According to lab measurements, Al has a Young's modulus of 74 GPa.

According to lab measurements, Au has a Young's modulus of 76 GPa.

In the laboratory, Si3N4 (α, whisker) shows a Young's modulus of 358 GPa.

In the laboratory, Cu shows a Young's modulus of 124 GPa.

In the laboratory, Ta (bcc, 773 K) shows a Young's modulus of 170 GPa.

In the laboratory, Al2O3 (approximate, alumina substrate) shows a Young's modulus of 415 GPa.

In the laboratory, H2O (ice, adiabatic) shows a Young's modulus of 9.3 GPa.

According to lab measurements, Gd (hexagonal) has a Young's modulus of 55 GPa.

According to lab measurements, W0.99Ta0.01 (polycrystal, indentation modulus, unimplanted, 200-300 nm depth) has a Young's modulus of 403 GPa.

According to lab measurements, HfO2 (monoclinic, 298 K) has a Young's modulus of 240 GPa.

In the laboratory, Cu0.706Zn0.294 (polycrystal, annealed 70-30 brass) shows a Young's modulus of 110 GPa.

In the laboratory, Ni (polycrystal, electrodeposited at 20 mA/cm2, sulfamate bath, in-plane tension) shows a Young's modulus of 156 GPa.

According to lab measurements, BeO (ceramic) has a Young's modulus of 310 GPa.

According to lab measurements, Er (hexagonal) has a Young's modulus of 70 GPa.

In the laboratory, Al2O3 (ceramic, dense sintered, <1% foreign phase) shows a Young's modulus of 380 GPa.

According to lab measurements, VC (2473 K) has a Young's modulus of 255 GPa.